Band gap
- NaSbSe2: 1.3 eV
- BaMo6Se8: 0 eV